Laboratory data

Al (293 to 673 K) | experimental | linear thermal expansion coefficient 26.4 10⁻⁶/K
Fe (Im-3m, α, bcc, 273 to 373 K) | experimental | linear thermal expansion coefficient 11.9 10⁻⁶/K
Pb (chemical lead, 183 to 292 K) | experimental | linear thermal expansion coefficient 26.5 10⁻⁶/K
Cr3C2 (mean coefficient) | experimental | linear thermal expansion coefficient 10.3 10⁻⁶/K
NaClO3 (powder, 376 K) | experimental | linear thermal expansion coefficient 43.69 10⁻⁶/K
SiO2 (amorphous, vitreous silica, 25 K) | experimental | linear thermal expansion coefficient -0.66 10⁻⁶/K
NH4H2AsO4 (tetragonal, paraelectric, along c, 293 K) | experimental | linear thermal expansion coefficient 1 10⁻⁶/K
Al (298 to 873 K) | experimental | linear thermal expansion coefficient 28.7 10⁻⁶/K
W (293 to 2273 K) | experimental | linear thermal expansion coefficient 5.4 10⁻⁶/K
SiO2 (amorphous, approximate value, 273 to 1173 K) | experimental | linear thermal expansion coefficient 0.5 10⁻⁶/K
BaYCo2O6 (double perovskite, oxygen-deficient (O6-delta), wide-range average, may include chemical expansion, 303 to 1173 K) | experimental | linear thermal expansion coefficient 16.3 10⁻⁶/K
Pu (P21/m, polycrystal, α, simple monoclinic, 200 K) | experimental | linear thermal expansion coefficient 41 10⁻⁶/K